{"formula": "NiCl2(H2O)6 (monoclinic)", "source": "lab-measured", "Néel temperature [K]": 5.3}
{"formula": "Mn2As", "source": "lab-measured", "Néel temperature [K]": 573}